Experiment gives Ca5V2O10 a unit cell of a = 7.134 Å, b = 11.32 Å, c = 12.45 Å.

Experiments find that Ca8.5NaAl6O18 (orthorhombic) has a unit cell of a = 10.875 Å, b = 10.859 Å, c = 15.105 Å.

Experiment gives Cr2GaN (MAX phase) a unit cell of a = 2.87 Å, c = 12.77 Å.

Experiment gives Ni53Mn12.5Fe12.5Ga22 (14M (7R) martensite, 300 K) a unit cell of a = 4.25 Å, b = 2.721 Å, c = 29.34 Å.